Experimental results

Experiment gives SiO2 (amorphous, fused quartz, 298 K) a Young's modulus of 74.1 GPa. Experiment gives Al (commercial-purity 1100 aluminum, 298 K) a Young's modulus of 68.9 GPa.